[measured] GaSb (F-43m, zincblende, 300 K): electron mobility = 2500 cm²/(V s)
[measured] InN (P63mc, wurtzite): electron mobility = 4000 cm²/(V s)
[measured] InN (P63mc, film, 3.2e+17 carriers per cm³, wurtzite, undoped n-type single-crystal film): electron mobility = 2160 cm²/(V s)
[measured] Ge (diamond, high-purity, drift, 77 K): electron mobility = 36000 cm²/(V s)